- NaF (Fm-3m, NaCl type): melting point (experimental) 992 °C
- Mg (P63/mmc, hcp, freezing point): melting point (experimental) 651 °C
- GaCl3(POCl3): melting point (experimental) 118 °C
- ZnSnAs2 (I-42d, chalcopyrite): melting point (experimental) 773 °C
- Tl2TeI6: melting point (experimental) 426 °C
- CaMgSi2O6 (C2/c, diopside, incongruent, synthetic, at 1 atm): melting point (experimental) 1391.5 °C
- LiGaO2 (orthorhombic): melting point (experimental) 1600 °C
- K4CuNb8O23: melting point (experimental) 1050 °C
- CaCl2(H2O)6 (semi-congruent): melting point (experimental) 30 °C
- SbF3 (approximate value): melting point (experimental) 290 °C
- Mn2Sb (tetragonal): melting point (experimental) 950 °C
- Ir0.1Pt0.9 (solidus): melting point (experimental) 1780 °C
- MgZn: melting point (experimental) 347 °C
- YbBr3 (R-3, FeCl3 type): melting point (experimental) 954 °C
- H3PO4: melting point (experimental) 41.8 °C
- Na2CuP1.5As0.5O7 (C2/c, β-Na2CuP2O7 type): melting point (experimental) 688 °C
- KNbO3 (cubic): melting point (experimental) 1039 °C
- (ZrO2)0.92(Y2O3)0.08: melting point (experimental) 2700 °C
- NpF6 (triple point at 758 Torr): melting point (experimental) 55.759 °C
- NaAlSiO4 (carnegieite (high, cubic)): melting point (experimental) 1526 °C
- CoSb: melting point (experimental) 1237 °C
- SF6 (under own vapour pressure, sublimes below melting point at 1 atm): melting point (experimental) -50.8 °C
- LiIO3 (hexagonal): melting point (experimental) 420 °C
- KI: melting point (experimental) 694 °C
- Na3ScF6 (congruent): melting point (experimental) 890 °C
- MoC (η, hexagonal): melting point (experimental) 2600 °C
- Ti0.3W0.7: melting point (experimental) 2200 °C
- S3N2F2: melting point (experimental) 83 °C
- SbCl3: melting point (experimental) 73.3 °C
- YbF3: melting point (experimental) 1162 °C
- UPb: melting point (experimental) 1280 °C
- S (rhombic, metastable melting on rapid heating): melting point (experimental) 114 °C